Laboratory data

formula, source, interstitial migration energy [eV]
"AgCl (colinear interstitialcy mechanism, for Ag)", measured, 0.008
Si (for Si), measured, 0.51
"CaF2 (Fm-3m, fluorite, dilute LaF3-doped solid solution, for F)", measured, 0.79
"SrF2 (Fm-3m, fluorite, for F)", measured, 0.82
"Si (for B, 573 to 1173 K)", measured, 0.62
"AgBr (enthalpy, collinear interstitialcy jump, for Ag)", measured, 0.042
"Fe (carbon solute migration, above room temperature, for C)", measured, 0.86
"AgCl (Fm-3m, rocksalt, collinear interstitialcy jump, for Ag)", measured, 0.008
"AgBr (non-colinear interstitialcy mechanism, for Ag)", measured, 0.274
"AgCl (noncollinear interstitialcy motion, for Ag)", measured, 0.1
"Si (split interstitial, singly negative, for Si)", measured, 1.5
"Mo (bcc, self-interstitial, for Mo)", measured, 0.08
"Co (P63/mmc, hcp, self-interstitial, stage I after low-temperature irradiation, for Co)", measured, 0.14
"SrF2 (enthalpy, for F)", measured, 0.93
"AgCl (migration enthalpy, for Ag)", measured, 0.104
Pt (for Pt), measured, 0.063
"CeO2 (Fm-3m, fluorite, UO2-doped (up to 5%), high oxygen pressure region, for O)", measured, 1.5
AgCl (for Ag), measured, 0.16
"SrCl2 (Fm-3m, fluorite, anion interstitial, well below Tc, for Cl)", measured, 0.8
"Pb (Fm-3m, fcc, self-interstitial, stage I after low-temperature irradiation, for Pb)", measured, 0.01
"Cu (dumb-bell self-interstitial, for Cu)", measured, 0.12
"Si (positive charge state, approximate, for Si, 370 to 420 K)", measured, 0.85
"Fe (approximate, dissolved carbon interstitial, for C)", measured, 0.9
"Si (no free carriers present, approximate, for Al)", measured, 1.2
"CaF2 (Fm-3m, fluorite, for F)", measured, 0.82
AgCl (for Ag), measured, 0.149
"AgBr (jump enthalpy, collinear interstitialcy, for Ag)", measured, 0.042
"PbF2 (Fm-3m, β, fluorite, 100 ppm Na+ doped, for F)", measured, 0.65
"AgCl (collinear interstitialcy motion, for Ag)", measured, 0.01
"Cu (Fm-3m, fcc, self-interstitial, stage I after low-temperature irradiation, for Cu)", measured, 0.117
"PbTe (Pb-rich n-type, charged Pb interstitial, for Pb)", measured, 0.18
"Ge (doubly positive In interstitial, irradiated In-doped, in dark, from model assignment of annealing stage III, for In, 220 to 270 K)", measured, 0.69